Measured properties

Researchers measured Ni20.3Ti2.7B6 (Fm-3m, tau, Cr23C6 type, congruent) and found that its melting point is 1508 K. When TlGaTe2 (I4/mcm, TlSe type) is measured, the melting point is 1048 K. When Ag is measured, the melting point is 1236 K. When Ti is measured, the melting point is 1953 K. Researchers measured Pu2C3 and found that its melting point is 2322 K. Researchers measured Dy2O3 (X-type cubic, recommended value) and found that its melting point is 2681 K. Researchers measured BF3 and found that its melting point is 144.5 K. When As2O3 (Fd-3m, arsenolite) is measured, the melting point is 551 K. Researchers measured CsI and found that its melting point is 899 K. When NiBe (Pm-3m, B2) is measured, the melting point is 1878 K. Researchers measured Sb2Te3 (R-3m, trigonal) and found that its melting point is 893 K. When Cr2O3 (I) is measured, the melting point is 2538 K. When CaCl2(H2O)6 (heat-storage salt hydrate, solid-liquid transition temperature) is measured, the melting point is 300 K. Researchers measured H2SO4 (approximate) and found that its melting point is 283 K. When Zn is measured, the melting point is 693 K. When S (monoclinic, DSC peak temperature, heating at 20 K/min) is measured, the melting point is 389 K.